{"formula": "SiS2 (congruent)", "source": "measured", "melting point [K]": 1360}